Reported measurements

| composition | unit cell, experimental |
|---|---|
| KNbO3 (orthorhombic) | c = 5.73 Å |
| EuPt3 (Fd-3m, C15, arc-melted alloy of nominal RE:Pt 1:3) | a = 7.72 Å |
| Cu0.5Fe1.1Rh1.4S4 (Fd-3m, spinel) | a = 9.81 Å |
| UHg3 (hexagonal) | a = 3.32 Å, c = 4.88 Å |
| Na4GeMo12O40(H2O)8 (α-Keggin, triclinic) | a = 14.42 Å, b = 13.19 Å, c = 11.6 Å |
| K8Ge44 (Pm-3n, powder, type I clathrate) | a = 10.67 Å |
| La0.8Ca0.2Cr0.87Co0.1Fe0.03O3 (powder, orthorhombic perovskite) | a = 5.52 Å, b = 7.77 Å, c = 5.48 Å |
| Ca2Al2O5 (orthorhombic, prepared at 2500 MPa) | a = 5.41 Å, b = 14.45 Å, c = 5.23 Å |
| MnCl2(H2O)2 (monoclinic, CoCl2·2H2O type, 298 K) | b = 8.8 Å |
| PbEr3Nb6Cl15O6 (powder, cubic) | a = 13.89 Å |
| Pt3O4 (primitive cubic) | a = 5.58 Å |
| Ba(In0.5Os0.5)O3 ((NH4)3FeF6 type ordered perovskite) | a = 8.22 Å |
| GeSe (orthorhombic) | a = 10.82 Å, b = 3.85 Å, c = 4.4 Å |
| GeS2 (I-42d, II) | a = 5.48 Å, c = 9.14 Å |
| Mg3Si2O5(OH)4 (clino-chrysotile) | a = 5.31 Å, b = 9.12 Å, c = 14.64 Å |
| La0.5Ca0.45MnO3 (ceramic, orthorhombic perovskite, 298 K) | a = 5.43 Å, b = 7.7 Å, c = 5.42 Å |